Laboratory data

[experimental] Si (interstitial diffusion, for Ti, 873 to 1423 K): activation energy of diffusion = 2.05 eV
[experimental] Ca5(PO4)3OH (ceramic, hydroxyapatite, water vapour pressure below 4.0 kPa, for Ca, 1273 to 1673 K): activation energy of diffusion = 3.5 eV
[experimental] Zn (for Zn, in the basal plane, 513 to 683 K): activation energy of diffusion = 1.0538 eV
[experimental] Si (for Li): activation energy of diffusion = 0.63 eV
[experimental] Li (Im-3m, bcc, for Li, 333 to 443 K): activation energy of diffusion = 0.53 eV
[experimental] Si (intrinsic, for B): activation energy of diffusion = 3.81 eV
[experimental] Si (average D, concentration dependence neglected, for Sb, 1368 to 1653 K): activation energy of diffusion = 3.95 eV
[experimental] ZnTe (0.1 atm Zn vapor, for Zn, 1033 to 1133 K): activation energy of diffusion = 2.04 eV
[experimental] Si (effective diffusivity, B-doped 5.4e18 cm-3, for O, 623 to 823 K): activation energy of diffusion = 1.4 eV
[experimental] Al2O3 (α, self-diffusion, possibly grain-boundary enhanced or extrinsic, for Al): activation energy of diffusion = 4.94 eV
[experimental] Nb (for C, 403 to 553 K): activation energy of diffusion = 1.43 eV
[experimental] Si (diamond, intrinsic, for Si, 1128 to 1661 K): activation energy of diffusion = 4.75 eV
[experimental] Si0.6Ge0.4 (unstrained, for Ge): activation energy of diffusion = 3.72 eV
[experimental] GaSb (for Sb): activation energy of diffusion = 3.44 eV
[experimental] Si (intrinsic, inert ambient, for As): activation energy of diffusion = 4.05 eV
[experimental] Ge (interstitial diffusion, for Li): activation energy of diffusion = 0.52 eV
[experimental] CaF2 (high-temperature region, for Ar): activation energy of diffusion = 3 eV
[experimental] SiO2 (quartz, exchange with O2 at 0.1 MPa, for O, along c, 1133 to 1273 K): activation energy of diffusion = 2.2905 eV
[experimental] Si (highest of widely scattered reports, for Si): activation energy of diffusion = 5.13 eV
[experimental] Co3O4 (polycrystal, for O, 1103 to 1133 K): activation energy of diffusion = 7.6 eV
[experimental] PbSe (polycrystal, 1e+20 carriers per cm³, volume diffusion, hot-pressed, p-type, doped with 0.5 mol% Na2Se, for Ni): activation energy of diffusion = 1.9 eV
[experimental] Si (least-squares fit of all diffusivity results, for Fe, 293 to 1523 K): activation energy of diffusion = 0.68 eV
[experimental] Al (chemical diffusion, 0.3-2.2 at.% Mg alloys, for Mg): activation energy of diffusion = 1.3963 eV
[experimental] Ni (for Ni): activation energy of diffusion = 2.82 eV
[experimental] Si (Fd-3m, diamond, for Si): activation energy of diffusion = 5.02 eV
[experimental] Ge (for He, 1023 to 1173 K): activation energy of diffusion = 0.69 eV
[experimental] Si (hydrogen-enhanced, after 900 °C 2 h anneal in hydrogen, for O): activation energy of diffusion = 2 eV
[experimental] V (Im-3m, bcc, for N): activation energy of diffusion = 1.477 eV
[experimental] Ni (for Cu): activation energy of diffusion = 2.6669 eV
[experimental] GaAs (apparent activation energy, for Zn): activation energy of diffusion = 2.49 eV
[experimental] Si (indirect, from dissociative diffusion of Au, for Si): activation energy of diffusion = 4.9 eV
[experimental] Li2O (from Li+ jump frequency, undoped, for Li, 873 to 1053 K): activation energy of diffusion = 1.1 eV